Values from experiment

LaSi2 (I41/amd, Cc (ThSi2 type)) by measurement -> unit cell a = 4.318 Å, c = 13.84 Å
Ni10P3Sn (T1, Ni10P3Sn type, annealed at 850 C, multiphase sample) by measurement -> unit cell c = 9.625 Å
AlCo (Pm-3m, β, CsCl type) by measurement -> unit cell a = 2.864 Å
Rb3(AlS2)3(GeS2)7 (monoclinic) by measurement -> unit cell a = 6.754 Å, b = 37.782 Å, c = 6.752 Å
Ir (fcc) by measurement -> unit cell a = 3.8 Å
Ce (gamma, fcc) by measurement -> unit cell a = 5.16 Å
SiC (α (hexagonal), 298 K) by measurement -> unit cell a = 3.081 Å
KNa22(SO4)9(CO3)2Cl (P63/m) by measurement -> unit cell a = 10.5 Å, c = 21.23 Å
TiRh (P4/mmm, CuAu type, tetragonal, 356 K) by measurement -> unit cell a = 4.226 Å, c = 3.35 Å
Cu1.78S (roxbyite) by measurement -> unit cell a = 53.79 Å, b = 30.9 Å, c = 13.36 Å
Mn (γ, face-centered tetragonal, face-centered tetragonal cell) by measurement -> unit cell a = 3.77 Å, c = 3.53 Å
NH4NO3 (III) by measurement -> unit cell a = 7.718 Å
KNH2 (monoclinic) by measurement -> unit cell a = 4.59 Å, b = 3.9 Å, c = 6.22 Å
K3Tc2Cl8(H2O)2 (P3121) by measurement -> unit cell a = 12.838 Å, c = 8.197 Å
BiOI (P4/nmm, E0_1 type) by measurement -> unit cell a = 4.02 Å, c = 9.16 Å
ZnSnAs2 (tetragonal) by measurement -> unit cell a = 5.852 Å, c = 11.705 Å
Pb5Bi12Se23 (monoclinic) by measurement -> unit cell b = 4.199 Å
OsSb2 (marcasite type) by measurement -> unit cell a = 5.912 Å, b = 6.653 Å, c = 3.196 Å
PtAl (P213, FeSi type) by measurement -> unit cell a = 4.866 Å
Cu5FeS6 (P63/mmc, idaite) by measurement -> unit cell a = 3.9 Å, c = 16.95 Å
BaFe2O4 by measurement -> unit cell a = 19.056 Å, b = 5.387 Å, c = 8.458 Å
KHCO3 (P21/a setting, 301 K) by measurement -> unit cell a = 15.181 Å, b = 5.629 Å, c = 3.713 Å
Pd16S7 (I-43m, cubic) by measurement -> unit cell a = 8.954 Å
CuLuSe2 (P-3, trigonal) by measurement -> unit cell a = 4.009 Å, c = 6.434 Å